Band gap
- MoRuP: 0 eV
- Bi2MoO6: 2.7 eV
- Mo6Te6I2: 0 eV
- NdMo6S8: 0 eV